The accepted value for the forbidden gap of tellurium is approximately 0.33 eV.

Pd₃Te is a metal, with no forbidden gap.

For ruthenium ditelluride (RuTe₂), Eg = 0.25 eV.

The accepted value for the forbidden gap of Sb2Se1.5Te1.5 is approximately 0.09 eV.